Laboratory data

Researchers measured (La0.20Sm0.20Dy0.21Er0.20Nd0.19)2O3 (Im-3m, polycrystal, X-type cubic, 2475 K) and found that its unit cell is a = 4.324 Å.
Researchers measured CaSO4(H2O)0.5 (hemihydrate, trigonal average substructure cell) and found that its unit cell is a = 6.937 Å, c = 6.345 Å.
Researchers measured ZnS (P63mc, wurtzite) and found that its unit cell is a = 3.821 Å, c = 6.257 Å.
When CrSBr (100 K) is measured, the unit cell is a = 4.738 Å, c = 7.927 Å.
When FeCr2O4 (Fd-3m, spinel) is measured, the unit cell is a = 8.394 Å.
Researchers measured Pb4(CO3)2(SO4)(OH)2 (susannite) and found that its unit cell is a = 9.077 Å, c = 11.611 Å.
Researchers measured Al0.5Zn1.5Zr (Pm-3m, AuCu3 type) and found that its unit cell is a = 4.073 Å.
When Ca3N2 is measured, the unit cell is a = 11.48 Å.
Researchers measured Li1.25Fe0.25Ti1.5O4 (Fd-3m, spinel, annealed sample) and found that its unit cell is a = 8.357 Å.
When Nb3Ge (Pm-3n, β-W) is measured, the unit cell is a = 5.166 Å.
When EuS (cubic) is measured, the unit cell is a = 5.968 Å.
When Ni2MnSn (Fm-3m, D0_3) is measured, the unit cell is a = 6.045 Å.
Researchers measured Cs (Im-3m, bcc, 5 K) and found that its unit cell is a = 6.045 Å.
Researchers measured BaNpF6 (P-3c1, LaF3 type) and found that its unit cell is a = 7.374 Å, c = 7.45 Å.
When Cu2ZnSnS4 (tetragonal) is measured, the unit cell is a = 5.43 Å, c = 10.81 Å.
When HfSe3 is measured, the unit cell is b = 3.72 Å, c = 9.43 Å.
When Ni2MnGa (Fm-3m, polycrystal, L21, 298 K) is measured, the unit cell is a = 5.796 Å.
When Fe3Al is measured, the unit cell is a = 5.78 Å.
When GaSr2Ca3Cu4O11 (polycrystal, tetragonal, ambient-pressure synthesis) is measured, the unit cell is a = 3.903 Å.
Researchers measured LaNbO4 (fergusonite) and found that its unit cell is a = 5.56 Å, b = 11.54 Å, c = 5.2 Å.
When MoN (hexagonal) is measured, the unit cell is a = 5.725 Å, c = 5.608 Å.
Researchers measured Kr (cF4, 4.2 K) and found that its unit cell is a = 5.646 Å.
When Rh17Ge22 (Rh17Ge22 type, tetragonal) is measured, the unit cell is a = 5.6 Å, c = 78.45 Å.
When Na3TaF8 is measured, the unit cell is a = 11.52 Å, b = 5.38 Å, c = 11.21 Å.